Reported measurements

USi (for U-U) by measurement -> bond length 3.62 Å
EuMg5 (P63/mmc, shortest, Mg(3)-Mg(4), for Mg-Mg) by measurement -> bond length 2.96 Å
Zn5(OH)8(NO3)2(H2O)2 (C2/m, within nitrate group, for N-O) by measurement -> bond length 1.242 Å
Ga2Sn2S5 (Sn2 site, shortest of three bonds, for Sn-S) by measurement -> bond length 2.64 Å
Nb3TeI7 (P63mc, hc, within Nb3 cluster, for Nb-Nb) by measurement -> bond length 3.052 Å
PCl5 (tetragonal, tetrahedral P site, for P-Cl) by measurement -> bond length 1.97 Å
BaIrO3 (C2/m, 9R, mean over Ir3 octahedron, refined composition BaIrO2.94, for Ir-O) by measurement -> bond length 2.02 Å
NpP (Fm-3m, NaCl type (B1), for Np-P) by measurement -> bond length 2.804 Å
NdBi (Fm-3m, NaCl type (B1), for Nd-Bi) by measurement -> bond length 3.21 Å
HfSiO4 (I41/amd, hafnon, four shorter bonds of HfO8 unit, for Hf-O) by measurement -> bond length 2.1 Å
BN (hexagonal, within layer, for B-N) by measurement -> bond length 1.446 Å
Ca(H2O)7Cd2Br6 (P21/c, shortest of seven Ca-O distances, for Ca-O) by measurement -> bond length 2.36 Å
AlB2 (AlB2 type, for Al-B) by measurement -> bond length 2.37 Å
Cs3O (P63/mcm, hexagonal, for Cs-O, 298 K) by measurement -> bond length 2.89 Å
Fe90Zr10 (amorphous, annealed at 623 K, longer of two fitted subshells, for Fe-Fe, 298 K) by measurement -> bond length 2.38 Å
ZnSb (Pbca, for Sb-Sb) by measurement -> bond length 2.81 Å
Cu(N3)2(NH3)2 (Pnma, to ammonia nitrogen, for Cu-N) by measurement -> bond length 1.99 Å
Mg2SiO4 (Pnma, forsterite, Si-O(2) bond, for Si-O, 1873 K) by measurement -> bond length 1.647 Å
ThO2 (for Th-O) by measurement -> bond length 2.443 Å
SrMg2Sb2 (P-3m1, Al2CaSi2 type, for Mg-Sb) by measurement -> bond length 2.86 Å
(NH4)3PO4(H2O)3 (P21/c, shortest of four P-O distances, corrected for thermal motion, for P-O) by measurement -> bond length 1.543 Å
MgAl2O4 (for Mg-O) by measurement -> bond length 1.954 Å
CaBr2(H2O)6 (P321, for Ca-O) by measurement -> bond length 2.47 Å
Th (α, cF4, for Th-Th, 298 K) by measurement -> bond length 3.596 Å
GeS2 (high-temperature phase, for Ge-S) by measurement -> bond length 2.217 Å
Am2Zr2O7 (Fd-3m, pyrochlore, shorter of two Am-O distances, for Am-O) by measurement -> bond length 2.31 Å
Ge (crystalline Ge, for Ge-Ge) by measurement -> bond length 2.45 Å
Y2C (trigonal, for Y-C) by measurement -> bond length 2.483 Å
BaLaGa3O7 (P-421m, tetragonal, Ga-II to O-I site, for Ga-O) by measurement -> bond length 1.859 Å
Fe2SiO4 (Pnma, olivine (fayalite), M2 site, polyhedron mean, for Fe-O) by measurement -> bond length 2.179 Å
HK8Rh3Br18(H2O)10 (for Rh-Br) by measurement -> bond length 2.5 Å
Cs2HgI4 (shortest of four in distorted tetrahedron, for Hg-I) by measurement -> bond length 2.71 Å